Values from experiment

As measured, Rh (film, at 600 nm, fresh vacuum-deposited surface) is found to have a reflectance of 79.1 %.

Ag (at 308 nm) was studied experimentally, and its reflectance equals 11.8 %.

Pb5Sb8S17 (C2/c, at 400 nm, plagionite, R1, lower reflectance of anisotropic section) was studied experimentally, and its reflectance equals 33.6 %.

Ag3AuTe2 (I4132, at 640 nm, petzite) was studied experimentally, and its reflectance equals 37.1 %.

GaAs (at 1550 nm) was studied experimentally, and its reflectance equals 29 %.

As measured, Ni (at 600 nm, mirror-like surface, 298 K) is found to have a reflectance of 64.9 %.

InSb (at 413.3 nm, calculated from measured dielectric constants) was studied experimentally, and its reflectance equals 41.6 %.

As measured, Al (film, at 650 nm, freshly evaporated mirror coating) is found to have a reflectance of 90.3 %.